## (Mg0.8Fe0.2)2SiO4 (Fd-3m, spinel, thermodynamic gamma from measured heat capacity)
Lab-measured results
Grüneisen parameter: 1.2

## Al2O3 (300 K)
Lab-measured results
Grüneisen parameter: 1.3